Experimental results

[measured] KNbO3 (at 488 nm, along a): refractive index = 2.3526
[measured] CaS4O6 (at 589 nm, greatest principal value): refractive index = 1.675
[measured] As2O3 (at 589 nm, claudetite, greatest principal value): refractive index = 2.01
[measured] MgNa2(SO4)2(H2O)4 (astrakanite, middle principal value): refractive index = 1.488
[measured] SiO2 (amorphous, at 589 nm, fused quartz, quartz fibre, >99.95% silica, 296 K): refractive index = 1.4585
[measured] C (P63/mmc, at 8260 nm, graphite, in the basal plane): refractive index = 5.677
[measured] BeBaF4 (at 589 nm, least principal value): refractive index = 1.447
[measured] Mg5Al5Si6O21(OH)7 (at 589 nm, pumpellyite, greatest principal value): refractive index = 1.699